Reported measurements

Experiments find that WS2 (two-dimensional (atomically thin) crystal, not bulk) has an optical gap of 2.1 eV.